Laboratory data

- Al2SiO5 (at 589 nm, andalusite, natural, 1.1% of Al replaced by Mn, Fe, Ti, greatest principal value): refractive index (experimental) 1.645
- Ba2NaNb5O15 (at 1064 nm, orthorhombic, middle principal value, 303 K): refractive index (experimental) 2.261
- SiO2 (at 1014.06 nm, quartz, in the basal plane, 291 K): refractive index (experimental) 1.5348
- BeAl2O4 (at 700 nm, alexandrite, Cr-doped, along a): refractive index (experimental) 1.7381
- (NH4)2FeCl5(H2O) (at 589 nm, kremersite, middle principal value): refractive index (experimental) 1.775
- Si3O6(H2O) (at 589 nm, silhydrite, average index): refractive index (experimental) 1.466
- Al2(SO4)3(H2O)16 (at 589 nm, alunogen, varies with water content, least principal value): refractive index (experimental) 1.475
- Na0.482Ca0.518Al1.518Si2.482O8 (at 589 nm, plagioclase (labradorite), high-temperature, least principal value): refractive index (experimental) 1.5547
- ZnO (at 589 nm, zincite, least principal value): refractive index (experimental) 2.013
- NaAl(SO4)2(H2O)11 (at 589 nm, mendozite, synthetic, least principal value): refractive index (experimental) 1.449
- PbO (litharge, average index): refractive index (experimental) 2.67
- PbTe (at 193 nm, 298 K): refractive index (experimental) 0.9
- Si (at 308 nm, 300 K): refractive index (experimental) 4.945
- CaTiO3 (at 589 nm, perovskite): refractive index (experimental) 2.34
- ZnCO3 (at 589 nm, trigonal, along c, 298 K): refractive index (experimental) 1.618
- Au (at 690 nm, 298 K): refractive index (experimental) 0.16